Measured properties

Experiments find that La1.85Sr0.15CuO4 (approximate maximum over Sr content) has a superconducting temperature of 40 K. Experiments find that Ca5C60 has a superconducting temperature of 8.4 K. Experiments find that Lu3Ru4Ge13 (cP40) has a superconducting temperature of 2.3 K. Experiments find that Rb3C60 (prepared from fcc C60) has a superconducting temperature of 30 K. Experiments find that YBa2Cu3O7 (Pmmm, 123-O, highest value for this oxide) has a superconducting temperature of 90 K. Experiments find that YBa2Cu3O6.67 (transition midpoint, approximate plateau value) has a superconducting temperature of 50 K. Experiment gives AgMo6Se8 (Chevrel phase) a superconducting temperature of 6 K. Experiment gives B2OsY a superconducting temperature of 2.2 K. Experiments find that SmO0.8F0.2FeAs has a superconducting temperature of 54 K. Experiments find that URu2Si2 (approximate value) has a superconducting temperature of 1.5 K. Experiment gives Pd4Se (P-421c) a superconducting temperature of 0.42 K. Experiment gives Y0.85Ca0.15Ba2Cu3O6.68 (ceramic, orthorhombic) a superconducting temperature of 80 K. Experiments find that Nb0.747Zr0.253 (Nb-25 wt% Zr) has a superconducting temperature of 11 K. Experiment gives CoLu3 (approximate) a superconducting temperature of 0.35 K. Experiment gives Nb0.64Ta0.36 (Im-3m, A2) a superconducting temperature of 6.8 K. Experiment gives Nd1.85Ce0.15CuO4 (approximate; slightly oxygen-deficient) a superconducting temperature of 23 K. Experiments find that In1.000Te1.002 has a superconducting temperature of 3.7 K. Experiment gives Hg (β (tetragonal)) a superconducting temperature of 3.9 K. Experiments find that Ge0.937Te (Fm-3m, NaCl type, approximate value, Ge-deficient) has a superconducting temperature of 0.3 K. Experiments find that Nb has a superconducting temperature of 9.2 K. Experiments find that Ta33.5Nb33.5Hf11Zr11Ti11 (ambient pressure) has a superconducting temperature of 7.7 K. Experiment gives CoSi2 (zero magnetic field) a superconducting temperature of 1.4 K. Experiment gives CIr2W3 (face-centred cubic (cF*)) a superconducting temperature of 2.1 K. Experiments find that La0.8Rh4P12 (Im-3, filled skutterudite, synthesised under high pressure) has a superconducting temperature of 15 K.